Measured properties

AgCl (298 K) | experimental | formation enthalpy -127 kJ/mol
Eu(OH)3 (298 K) | experimental | formation enthalpy -1332 kJ/mol
BaCO3 (witherite, 298 K) | experimental | formation enthalpy -1216.3 kJ/mol
K2PtBr4 (298 K) | experimental | formation enthalpy -915 kJ/mol